Values from experiment

## Cr3Ir (Pm-3n, A15, highest reported, composition may deviate from 3:1)
Experimental results
superconducting temperature: 0.75 K

## Tl1.1Ba2Ca1.8Cu3.0O9.7 (P4/mmm, tetragonal Tl-1223)
Experimental results
superconducting temperature: 110 K

## Bi2Sr2PrCu2O8 (onset, approximate; oxygen-annealed)
Experimental results
superconducting temperature: 15 K

## Tl2Ba2CaCu2O8 (Tl-2212, self-flux grown, nominal oxygen content)
Experimental results
superconducting temperature: 110 K